composition & method & Curie temperature [K] \\
\hline
Co79Cr11Zr10 (amorphous) & experiment & 706 \\
FeCr2O4 & experiment & 90 \\